Values from experiment

formula	melting point (experimental) [°C]
H2SiF6(H2O)2	19
AgInTe2	677
HfN (fcc)	3385
IO2F3	41
TiO2 (γ)	1870
Pd0.8916Ir0.1084	1555
BN (α, approximate)	3000
Rb3(AlS2)3(GeS2)7 (monoclinic, congruent)	873
LiNbO3	1256
RbO2	432
SnBr2	231.8
LiYF4 (tetragonal)	825
P (white (colourless))	44.1
S (P21/c, beta monoclinic)	115.21
BCl2N(SiCl3)2	-2
CoSi2 (Fm-3m, CaF2 type)	1326
BaAl4 (congruent)	1104
ThN (cubic)	2820
Ho4GeSe8 (congruent)	1100
Fe	1550
RbGaP2O7 (congruent)	760
K2.15Pb1.70Sb8.15Se15 (monoclinic, congruent)	576
Na3PO4(H2O)12 (incongruent)	69
TiN (cubic, approximate)	3000
KNbOCl4	428
Nb4Si (approximate)	1949
Rh	1940
ZnO (P63mc, wurtzite, bulk)	1975
N2H4(HNO3)2 (solid)	104
AgCl	465
AgGaSe2 (I-42d, chalcopyrite)	850
TeF6 (sublimes at -38.9 C)	-37.8